Measured properties

CePO4 (at 589 nm, monazite, single rounded value) was studied experimentally, and its refractive index equals 1.8.
As measured, MgO (film) is found to have a refractive index of 1.7.
K2Pt(CNS)6 (at 589 nm, along c) was studied experimentally, and its refractive index equals 1.82.
Pb3Ge(SO4)2(OH)6(H2O)3 (P-62c, at 589 nm, fleischerite, along c) was studied experimentally, and its refractive index equals 1.776.
K2Zn(CN)4 (violet light) was studied experimentally, and its refractive index equals 1.4235.
CaBa(CO3)2 (at 589 nm, alstonite, middle principal value) was studied experimentally, and its refractive index equals 1.673.
SiO2 (amorphous, at 398.8 nm, vitreous) was studied experimentally, and its refractive index equals 1.4703.
Ti (at 633 nm) was studied experimentally, and its refractive index equals 2.67.